compound, source, unit cell
"Gd (α, hcp, 298 K)", measured, "a = 3.636 Å, c = 5.782 Å"
"Ge (P43212, γ-Ge, tetragonal, decompressed from β-Ge)", measured, "a = 5.93 Å, c = 6.98 Å"
"GdAgSn (P63/mmc, polycrystal, CaIn2 type, 298 K)", measured, "a = 4.709 Å, c = 7.425 Å"
"Sc15C19 (P-421c, Sc15C19 type, tetragonal)", measured, "a = 7.5 Å, c = 15 Å"
"UTe3O9 (Pa-3, cliffordite)", measured, a = 11.335 Å
"Zr0.80Y0.20O1.90 (P42/nmc, tetragonal, along c, 298 K)", measured, c = 5.139 Å
CuSeO3 (form III), measured, "a = 7.725 Å, b = 8.241 Å, c = 8.502 Å"
GaP0.8As0.2, measured, a = 5.489 Å